Reported measurements

According to lab measurements, TbFeAsO0.85 (P4/nmm, polycrystal) has a superconducting temperature of 42 K. According to lab measurements, Ba0.6K0.4Fe2As2 has a superconducting temperature of 36 K. In the laboratory, HgBa2Ca2Cu3O8 (Hg-1223, with excess oxygen delta) shows a superconducting temperature of 134 K. According to lab measurements, Nb (bulk) has a superconducting temperature of 9.5 K. In the laboratory, SmFeAsO0.9F0.1 (P4/nmm, polycrystal, LaOFeAs structure, midpoint of Meissner transition; nominal composition, actual F content lower) shows a superconducting temperature of 52 K. According to lab measurements, HgBa2Ca2Cu3O8 (Hg-1223, after 72 h oxygen anneal at 300 C) has a superconducting temperature of 135 K. In the laboratory, Pb shows a superconducting temperature of 7.2 K. According to lab measurements, URhGe (orthorhombic) has a superconducting temperature of 0.25 K. According to lab measurements, Nb3Al has a superconducting temperature of 19 K. According to lab measurements, W (film, highest value, enhanced by optimised thin-film deposition) has a superconducting temperature of 4.1 K. In the laboratory, Hg0.7Pb0.3Ba2CaCu2O6 ((Hg,Pb)-1212) shows a superconducting temperature of 130 K. In the laboratory, ZrTe3 (polycrystal, filamentary superconductivity) shows a superconducting temperature of 5.2 K. In the laboratory, Zn (natural isotopic composition) shows a superconducting temperature of 0.91 K. According to lab measurements, Tl2Ba2CuO6 (tetragonal) has a superconducting temperature of 85 K. According to lab measurements, CW2 (cubic fcc) has a superconducting temperature of 5.2 K. According to lab measurements, PdTe1.04 (P63/mmc, NiAs type) has a superconducting temperature of 2.1 K. According to lab measurements, Sn (crystalline bulk element, uncharged) has a superconducting temperature of 3.7 K. According to lab measurements, Mo0.8Re0.2 (bcc) has a superconducting temperature of 8.5 K. In the laboratory, Nb0.85Rh1.15 (orthorhombic) shows a superconducting temperature of 3 K. In the laboratory, Nb3Os shows a superconducting temperature of 0.94 K. In the laboratory, Sr0.9La0.1CuO2 (P4/mmm, infinite layer, optimum doping) shows a superconducting temperature of 42 K. In the laboratory, In0.99Pb0.01 (mean free path 292 nm) shows a superconducting temperature of 3.4 K. According to lab measurements, Fe0.1Co0.3Ni0.2Rh0.1Ir0.3Zr2 (I4/mcm, CuAl2 type) has a superconducting temperature of 6.7 K. According to lab measurements, YBa2Cu3O6.5 (approximate, probable intergrowth of O7 and O6 phases) has a superconducting temperature of 45 K.